Some typical values of the band-gap energy are 1.49 eV for Al0.8Ga0.2Sb and 1.95 eV for mercury selenogallate (HgGa2Se4).